Values from experiment

Experiment gives Zr(Al0.3Cr0.7)2 (P63/mmc, C14) a unit cell of a = 5.173 Å, c = 8.463 Å. Experiments find that Fe0.98Cr0.02Se (P4/nmm, PbO structure) has a unit cell of a = 3.773 Å, c = 5.524 Å. Experiments find that Ca3Be2Si3O10(OH)2 (aminoffite) has a unit cell of a = 9.865 Å, c = 9.93 Å. Experiments find that Cu2CdSiSe4 (α, orthorhombic) has a unit cell of c = 6.564 Å. Experiment gives Cu2Ba3Sn2S8 (cubic) a unit cell of a = 14.53 Å. Experiments find that Ba2Cu3P4 has a unit cell of a = 9.347 Å, b = 12.415 Å, c = 6.188 Å. Experiment gives TlGaGeSe4 (orthorhombic) a unit cell of a = 17.474 Å, b = 7.41 Å, c = 11.941 Å. Experiment gives Ca2Fe0.922Al1.078O5 (brownmillerite) a unit cell of a = 5.327 Å, b = 14.469 Å, c = 5.543 Å. Experiment gives NH4NO3 (V) a unit cell of b = 7.92 Å. Experiments find that ZrAl3 (I4/mmm, DO23) has a unit cell of a = 4.02 Å, c = 17.32 Å. Experiments find that S (α, orthorhombic (A17), 293 K) has a unit cell of a = 10.5 Å, b = 12.9 Å, c = 24.6 Å. Experiments find that Nb5Se4 (I4/m, Ti5Te4 type) has a unit cell of a = 9.868 Å, c = 3.447 Å. Experiments find that NaCa(H2O)13Al3Si17O40 (terranovaite) has a unit cell of a = 9.747 Å, b = 23.88 Å, c = 20.068 Å. Experiment gives CoCl2(H2O)6 (CoCl2·6H2O type, 298 K) a unit cell of a = 10.34 Å, b = 7.06 Å, c = 6.67 Å. Experiment gives AgHgSI (high-temperature modification, orthorhombic) a unit cell of b = 8.475 Å. Experiments find that Ag (P63/mmc, 2H) has a unit cell of c = 4.8 Å. Experiments find that LiZnNbO4 (tetragonally distorted spinel) has a unit cell of c = 8.427 Å. Experiment gives CaHg3 (P63/mmc, Ni3Sn type) a unit cell of a = 6.635 Å, c = 5.02 Å. Experiments find that Ca (P63/mmc, γ, hcp, high-temperature phase) has a unit cell of a = 3.95 Å, c = 6.47 Å. Experiments find that NaH (Fm-3m, NaCl type) has a unit cell of a = 4.879 Å. Experiment gives Ba3Ho(PO4)3 (I-43d, powder, eulytite) a unit cell of a = 10.46 Å. Experiments find that Sr(OH)2(H2O)8 (P4/ncc, tetragonal) has a unit cell of a = 9.019 Å, c = 11.614 Å. Experiments find that Mn2GeO4 (β, modified spinel) has a unit cell of a = 6.025 Å, b = 12.095 Å, c = 8.752 Å. Experiments find that Cu2ZnSiSe4 (orthorhombic, wurtzite-derived) has a unit cell of b = 6.73 Å.